compound, source, cohesive energy [kJ/mol]
Po, experimental, 144
"Ba (sublimation enthalpy to atoms at 298 K, 298 K)", experimental, 177.8
"La (standard enthalpy of atomisation from the element's standard state, not 0 K energy)", experimental, 430
"Ba (standard enthalpy of atomization, not 0 K)", experimental, 177.8
Mn (sublimation enthalpy to atoms), experimental, 283.3
"Mn (atomization enthalpy at 298.15 K, not 0 K, 298.15 K)", experimental, 279.1
Ga (enthalpy of formation of monatomic gas), experimental, 286.2
"Na (standard atomisation enthalpy at 298 K, 298 K)", experimental, 107.8
"Al (standard enthalpy of atomisation, 298 K)", experimental, 326
Na2CrO4 (298 K), experimental, 2950.1
"Cs (heat of atomization at 298 K, 298 K)", experimental, 79
"P (enthalpy of atomisation at 298 K, 298 K)", experimental, 316.3
"Th (enthalpy of atomization at 298 K, 298 K)", experimental, 571
"Ti (P63/mmc, hcp, sublimation enthalpy at 298 K, 298 K)", experimental, 473
Li (sublimation energy to atomic gas), experimental, 155
Rb (bcc), experimental, 84.5
"Ba (enthalpy of atomisation at 298 K, 298 K)", experimental, 175.77
"C (graphite, 0 K)", experimental, 711
"Rh (atomisation enthalpy at 298.15 K, 298.15 K)", experimental, 556
"Na (atomisation enthalpy at 298 K, from standard state, 298 K)", experimental, 108.16
"Ba (standard enthalpy of atomization at 25 C, most stable form, 298 K)", experimental, 174.5
Zr (heat of atomization), experimental, 608
"Ga (standard atomisation enthalpy at 298 K, 298.15 K)", experimental, 276
Cs (enthalpy of sublimation), experimental, 78
"Fe (bcc, heat of atomization at 298 K, 298 K)", experimental, 405
FeTe, experimental, 650
TlF, experimental, 582
"Rh (Fm-3m, fcc)", experimental, 556.5
"Tl (atomization enthalpy at 25 C, 298 K)", experimental, 182.2
"Cs (enthalpy of atomization at 298 K, 298 K)", experimental, 78.2
"Cr (atomization enthalpy at 25 C, 298 K)", experimental, 396.6
Ta (sublimation enthalpy), experimental, 782